Measured properties

| composition | activation energy of ionic conduction [eV], measured |
|---|---|
| Li11AlP2S12 (for Li) | 0.25 |
| Th0.98Ca0.02O1.98 (ceramic, fluorite, total conductivity in air, above 1100 C, for O) | 1.08 |
| LiNbO3 (in air, from fit of conductivity times T, for Li, 673 to 973 K) | 1.3 |
| KCl (high-temperature range, undeformed or under 4% plastic deformation, 403 to 523 K) | 1 |
| KBr (intrinsic, cation vacancies, for K) | 1.93 |
| NaAl11O17 (β-alumina, for Na) | 0.15 |
| UO2(H2PO4)2(H2O)3 (for H) | 0.48 |
| H8UO2(IO6)2(H2O)4 (possibly surface conduction, for H) | 0.2 |
| CsI (573 to 753 K) | 1.25 |
| Pb0.92Ge0.08F2.16 (for F) | 0.4 |
| LaF3 (tysonite, extrinsic, for F, in the basal plane, 300 to 415 K) | 0.46 |
| SrO (high temperature, Frenkel defect formation and O interstitial migration, for O) | 2 |
| NaI (extrinsic, low-temperature range, 443 to 623 K) | 0.5989 |
| Li6Ge7S17 (amorphous, glass, dc conductivity, for Li) | 0.63 |
| HTiNbO5 (protonic conduction, ion-exchanged material, for H) | 0.14 |
| CuBr (β, 694 to 743 K) | 0.26 |